## VO (298 K)
Measured results
heat capacity: 10.86 cal/(mol K)

## InSe (298 K)
Measured results
heat capacity: 12.023 cal/(mol K)